Measured properties

Experiment gives TiFe2 (P63/mmc, MgZn2 type) a unit cell of a = 4.787 Å, c = 7.815 Å.

Experiments find that Pb2P2S6 (monoclinic) has a unit cell of a = 6.62 Å.

Experiments find that NaTbF4 (P-6, hexagonal, low-temperature) has a unit cell of a = 6.008 Å, c = 3.58 Å.

Experiment gives Hg2Cl2 (I4/mmm, calomel) a unit cell of a = 4.45 Å, c = 10.89 Å.

Experiments find that S7NH (orthorhombic) has a unit cell of a = 8.04 Å, b = 13.03 Å, c = 7.61 Å.

Experiments find that KH2PO4 (monoclinic (phase II), 468 K) has a unit cell of a = 7.47 Å, b = 14.49 Å, c = 7.43 Å.

Experiments find that Co3W9C4 (hP32) has a unit cell of a = 7.826 Å, c = 7.826 Å.

Experiments find that NiAl2O4 (Fd-3m, partly inverse spinel, inversion parameter 0.375) has a unit cell of a = 8.046 Å.